Reported measurements

| formula | activation energy of diffusion [kJ/mol], measured |
|---|---|
| Th (β, chemical diffusion, dilute solute, for C, 1713 to 1953 K) | 113 |
| Ti (polycrystal, β, first term (Q1) of two-exponential fit, for Co, 1183 to 1923 K) | 219.8 |
| Mo (for O, 433 K) | 129.8 |
| Cu0.82Sn0.18 (polycrystal, γ, for Cu, 873 to 998 K) | 74.5 |
| Co (polycrystal, paramagnetic region, for Ni, 1465 to 1570 K) | 252 |
| Ni (dilute, for Cu) | 255 |
| Cu0.55Zn0.45 (β-brass, below 1100 K, for Zn) | 95.5 |
| AgCl (for Ag) | 85.9 |
| Nb (below 223 K, for H) | 6.56 |
| Fe (Im-3m, α, for N) | 76.2 |
| Ca5(PO4)3F (apatite, 4He, natural Durango apatite, for He) | 138 |
| Ti (β, chemical diffusion, for N, 1173 to 1843 K) | 141.6 |